[experimental] La0.7Sr0.3MnO3 (film, 600 A film, compressively strained on (100) LaAlO3): Curie temperature = 343 K
[experimental] Sr2FeReO6 (perovskite): Curie temperature = 400 K